## TaSe3 (filamentary, not bulk, superconductivity; zero resistance)
Experimental results
superconducting temperature: 1.7 K

## FeSe (approximate)
Experimental results
superconducting temperature: 8 K